Experimental results

formula, source, bond length [Å]
"PuZn2 (Fd-3m, Cu2Mg type, Zn-rich limit, for Pu-Zn)", measured, 3.212
"FeSiO3 (clinoferrosilite, mean of tetrahedron, site SiA, for Si-O)", measured, 1.622
"Mg (hexagonal, to closest atom out of basal plane, for Mg-Mg)", measured, 3.2
"Li2MoO4 (R-3, for Mo-O)", measured, 1.764
"Ni2SiO4 (Fd-3m, spinel, tetrahedral site, for Si-O)", measured, 1.654
"Fe3O4 (Fd-3m, spinel, octahedral site, above 120 K transition, for Fe-O)", measured, 2.059
"SrMnF5(H2O) (bridging F, long bond, for Mn-F)", measured, 2.108
"Na2Nb4O11 (C2/c, shortest, Na-O(2), for Na-O)", measured, 2.48
"Mn2O3 (Pbca, orthorhombically distorted bixbyite, average around Mn(4) site, for Mn-O)", measured, 2.043
"Al(H2PO4)3 (R-3c, rhombohedral, non-hydroxyl oxygen, for P-O)", measured, 1.489
"Tl2Ba2CaCu2O8 (2212, to O1 site, for Ba-O, 296 K)", measured, 2.796
"KH2PO4 (Fdd2, orthorhombic ferroelectric, oxygen with close hydrogen, for P-O, 77 K)", measured, 1.586